According to lab measurements, KBr (Fm-3m, rock salt, polaron mass) has an electron mass of 0.71 m_e. In the laboratory, KCl (Fm-3m, rock salt, band mass, not polaron mass) shows an electron mass of 0.43 m_e. In the laboratory, GaAs (density-of-states, approximate) shows an electron mass of 0.067 m_e. In the laboratory, GaAs (used for Richardson constant) shows an electron mass of 0.068 m_e.